Laboratory data

In the laboratory, CaWO4 (scheelite, natural mineral, mean of reported values) shows a Vickers hardness of 361 kgf/mm². In the laboratory, Al2O3 (293 K) shows a Vickers hardness of 3000 kgf/mm². In the laboratory, Pt (purity > 99.99%, no cold reduction) shows a Vickers hardness of 40 kgf/mm². In the laboratory, Ta (polycrystal, plasma e-beam melted ingot; 103 ppm O, 2.5 ppm H) shows a Vickers hardness of 65.1 kgf/mm².